Experimental results

Li (Debye fit to heat capacity at T near Debye temperature, calorimetric) | measured | Debye temperature 430 K